Values from experiment

By experiment, one obtains for As2S3 (amorphous, at 600 nm, glass) a refractive index of 2.6365.
Measurements on KH2PO4 (at 404.7 nm, along c, 297.85 K) yield a refractive index of 1.4793.
By experiment, one obtains for Na2TiSi4O11 (at 589 nm, narsarsukite, tetragonal) a refractive index of 1.612.
By experiment, one obtains for NH4H2PO4 (at 1500 nm, relative to vacuum, in the basal plane, 298 K) a refractive index of 1.4912.
Measurements on CdTe (polycrystal, infrared, near transmission peak) yield a refractive index of 2.7.
By experiment, one obtains for LiNbO3 (R3c, at 1200 nm, along c, 298 K) a refractive index of 2.1481.
By experiment, one obtains for CsClO4 (at 589 nm) a refractive index of 1.48.
Measurements on Al(OH)3 (P-1, at 589 nm, nordstrandite, least principal value) yield a refractive index of 1.58.
By experiment, one obtains for BaMg(CO3)2 (R32, at 589 nm, norsethite, natural, along c) a refractive index of 1.517.
Measurements on (NH4)2Ca5(SO4)6(H2O)1 (at 589 nm, middle principal value) yield a refractive index of 1.58.
By experiment, one obtains for NiO (at 670.8 nm) a refractive index of 2.37.
By experiment, one obtains for KCaAl3Si3O12(H2O)5 (at 589 nm, willhendersonite, natural, from Mayen, greatest principal value) a refractive index of 1.517.
By experiment, one obtains for BaSO4 (Pnma, at 643 nm, baryte, greatest principal value, 292 K) a refractive index of 1.6458.
By experiment, one obtains for Co(NH3)3(NO2)3 (first of two listed entries, least principal value) a refractive index of 1.734.
By experiment, one obtains for Al2O3 (R-3c, at 589 nm, corundum, natural gem, in the basal plane) a refractive index of 1.77.
By experiment, one obtains for BaTiO3 (at 546 nm) a refractive index of 2.365.
Measurements on Al2(SO4)3(H2O)12 (at 589 nm, least principal value) yield a refractive index of 1.483.
Measurements on ZrO2 (film, at 400 nm) yield a refractive index of 2.11.
Measurements on Na2Mg(SO4)2(H2O)4 (P21/c, at 589 nm, bloedite, least principal value) yield a refractive index of 1.483.
Measurements on MgF2 (at 546 nm) yield a refractive index of 1.385.
Measurements on CaSO4(H2O)2 (gypsum, single tabulated value) yield a refractive index of 1.523.
By experiment, one obtains for KCl (visible light, 298 K) a refractive index of 1.49.
Measurements on KMgClSO4(H2O)3 (at 589 nm, kainite, least principal value) yield a refractive index of 1.495.
Measurements on Ca6Si6O17(OH)2 (P2/c, at 589 nm, xonotlite, middle principal value) yield a refractive index of 1.583.